Reported measurements

AlN (P63mc, wurtzite, with InN, 300 K) | measured | size of the valence band offset 1.81 eV
CuInSe2 (amorphous Ge on fractured CuInSe2, staggered gaps, with Ge, Ge's edge is higher) | measured | size of the valence band offset 0.48 eV
GaAs (with AlAs, GaAs's edge is higher) | measured | size of the valence band offset 0.55 eV
Sn (α, with CdTe, Sn's edge is higher) | measured | size of the valence band offset 1 eV
Si (hydrogenated amorphous Si (a-Si:H) on crystalline Si, with Si) | measured | size of the valence band offset 0.46 eV
AlN (film, approximate, same for both growth orders, with GaN, GaN's edge is higher) | measured | size of the valence band offset 0.6 eV
Si ((111) face, n-type Si, H-passivated surface, with Bi2Se3) | measured | size of the valence band offset 0.19 eV
AlAs (crystalline Ge on AlAs, with Ge) | measured | size of the valence band offset 0.9 eV
Sc2O3 (film, plasma-enhanced MBE film, with GaN, GaN's edge is higher) | measured | size of the valence band offset 0.4 eV
Al2O3 (film, with InGaZnO4, InGaZnO4's edge is higher) | measured | size of the valence band offset 0.95 eV
ZnS (with Cu2S, Cu2S's edge is higher) | measured | size of the valence band offset 1.4 eV
PbTe (film, superlattices with relaxed layers, from multilayer conductivity analysis, with PbS, 77 K) | measured | size of the valence band offset 0.32 eV
GaAs (average of other experimental values, with Ge) | measured | size of the valence band offset 0.55 eV
ZnSe (film, (001) face, zincblende, Zn-rich interface, MBE-grown, with GaAs, GaAs's edge is higher) | measured | size of the valence band offset 1.2 eV
HfO2 (film, n-type GaN, after annealing at 650 C, with GaN) | measured | size of the valence band offset 0.3 eV
AlAs (with GaAs, GaAs's edge is higher) | measured | size of the valence band offset 0.42 eV
MgO ((111) face, with ZnO) | measured | size of the valence band offset 0.87 eV
Lu2O3 (film, with Si) | measured | size of the valence band offset 2.6 eV
Si (hole barrier, approximate, with SiO2, Si's edge is higher) | measured | size of the valence band offset 4.8 eV
Al2O3 (film, on Si, with Si, Si's edge is higher) | measured | size of the valence band offset 2.9 eV
GaN (film, GaN/AlN growth order, on SiC or Al2O3, with AlN, GaN's edge is higher) | measured | size of the valence band offset 0.8 eV
ZrO2 (film, ultrathin film grown by atomic layer deposition, with Si, Si's edge is higher) | measured | size of the valence band offset 3.7 eV
CuInSe2 ((011) face, unreacted interface, CdS deposited at room temperature on cleaved face, with CdS, 298 K) | measured | size of the valence band offset 0.8 eV
InP (with In0.53Ga0.47As, 298 K) | measured | size of the valence band offset 0.345 eV